Values from experiment

## Cu (293 K)
Experimental results
volume thermal expansion coefficient: 50 10⁻⁶/K

## CoAs2 (monoclinic, 300 K)
Experimental results
volume thermal expansion coefficient: 42 10⁻⁶/K

## Mn2SiO4 (tephroite, 293 to 1173 K)
Experimental results
volume thermal expansion coefficient: 23 10⁻⁶/K

## As2O3 (273 to 323 K)
Experimental results
volume thermal expansion coefficient: 110 10⁻⁶/K